Values from experiment

[measured] Al (at 620 nm): refractive index = 1.3
[measured] ZnSe (at 8000 nm, Kodak Irtran 4): refractive index = 2.4
[measured] CaCO3 (R-3c, at 394 nm, calcite, along c, 298 K): refractive index = 1.5
[measured] CdTe (at 10000 nm): refractive index = 2.7
[measured] SiO2 (C2/c, at 589 nm, coesite, middle principal value): refractive index = 1.6
[measured] K3Na(UO2)(CO3)3(H2O) (at 589 nm, grimselite, along c): refractive index = 1.5
[measured] CsI (at 300 nm, cubic, 298 K): refractive index = 2
[measured] MnSiF6(H2O)6 (at 589 nm, along c): refractive index = 1.4
[measured] RbH2AsO4 (along c): refractive index = 1.5
[measured] Al(SO4)F(H2O)5 (Pbca, at 589 nm, khademite, middle principal value): refractive index = 1.5
[measured] MgSiO3 (at 589 nm, enstatite, single value): refractive index = 1.6
[measured] NaNO3 (R-3c, at 589 nm, calcite type, along c): refractive index = 1.3
[measured] MgTi2O5 (at 589 nm, middle principal value): refractive index = 2.2
[measured] Au (at 886 nm, electropolished): refractive index = 0.08
[measured] NaAl3(PO4)2(OH)4 (P21/c, at 589 nm, brazilianite, Palermo sample, middle principal value): refractive index = 1.6
[measured] ZnS (at 10000 nm, Cleartran grade): refractive index = 2.2